| composition | diffusion prefactor D0 [cm²/s], experimental |
|---|---|
| Fe (Fm-3m, polycrystal, γ, for Hf, 1348 to 1613 K) | 90000 |
| Sn (for Ag, along c, 408 to 498 K) | 0.0071 |
| Fe (Fm-3m, γ (fcc), for N) | 0.2 |
| CdTe (condition labelled I, undefined, for In, 773 to 1123 K) | 117 |
| Fe0.977Ti0.023 (for Fe, 1273 to 1673 K) | 0.56 |
| Pu (polycrystal, ε, for Cu, 773 to 853 K) | 0.001 |
| U0.27Zr0.73 (polycrystal, for Zr, 1173 to 1338 K) | 0.028 |
| Zn (P63/mmc, hcp, for Zn, along c, 573 to 692 K) | 0.1 |
| MgO (polycrystal, for O) | 4.5e-07 |
| Cu (for As) | 0.12 |
| Fe (Im-3m, α, for C, 223 to 473 K) | 0.004 |
| Th (α, self-diffusion, for Th) | 1.2 |